Experimental results

[lab-measured] Y2.97Dy0.03Fe5O12 (polycrystal, garnet): Curie temperature = 560 K
[lab-measured] Ho0.804Y0.196: Curie temperature = 20 K
[lab-measured] U3Sb4 (I-43d, Th3P4 type): Curie temperature = 146 K
[lab-measured] YbMn0.25Cr0.75O3 (orthorhombic): Curie temperature = 111 K